Experimental results

By experiment, one obtains for Al2O3 (at 700 nm, α, ruby, lightly Cr3+ doped, in the basal plane) a refractive index of 1.8.